Measured properties

As measured, BaFe12O19 (P63/mmc, M-type hexaferrite) is found to have a unit cell of a = 5.89 Å, c = 23.27 Å.
Fe0.55Cu0.45SO4(H2O)5 (siderotil) was studied experimentally, and its unit cell equals a = 6.26 Å, b = 10.63 Å, c = 6.06 Å.